Reported measurements

formula, source, resistivity [μΩ cm]
Pt0.8Ir0.2, measured, 35
"Mg (polycrystal, cast pure magnesium)", measured, 4.437
"Au (film, electrodeposited from acid cyanide bath)", measured, 2.34
Pt (thermocouple-grade wire), measured, 10
Sb (rhombohedral), measured, 40.1
"Fe (printed as conductivity, 298 K)", measured, 9.09
"Mg (electrical conductivity, 273 K)", measured, 4
Al (99.99% purity), measured, 2.65
"C24AsF5 (stage 3, in the basal plane, 300 K)", measured, 1.72
Mo (1773 K), measured, 46.2
Fe (600 K), measured, 33.2
Pt0.958W0.042 (formula converted from nominal weight percent), measured, 36
"V2O3 (high-temperature metallic phase, along c, 273 K)", measured, 560
"Ga (orthorhombic, near room temperature, exact temperature unclear, along b)", measured, 7.85
"Cu (ideal, residual resistivity subtracted, 250 K)", measured, 1.4
Au (1200 K), measured, 11.49
"LiSn (electrical conductivity, 623 K)", measured, 52.9
"PtSi (film, typical polycrystalline film, 100-300 nm thick)", measured, 35
"NbN (Fm-3m, rock salt)", measured, 78
"Au (99.9% pure, 373.15 K)", measured, 2.97
Y5Si3 (293 K), measured, 102
K (bcc), measured, 7
"Cd (near 273 K (temperature printed as 237 K), along c)", measured, 7.73
"UAs (Fm-3m, NaCl type, 298 K)", measured, 238
Ti2S3 (293 K), measured, 1600
Ag (1173 K), measured, 7.6
"Cr (bcc, 2073 K)", measured, 132
"Al (ideal resistivity, 77 K)", measured, 0.22
Pu (293 K), measured, 146.5
"U0.994Th0.006Be13 (polycrystal, 4.2 K)", measured, 170
"Ag (fcc, 293 K)", measured, 1.59
"Au (native mineral, zero frequency)", measured, 2.4